Measured properties

Ca3GeO5 (R3m, 9R) was studied experimentally, and its unit cell equals a = 7.19 Å, c = 25.243 Å.

As measured, LiZnAs (filled fluorite type) is found to have a unit cell of a = 5.924 Å.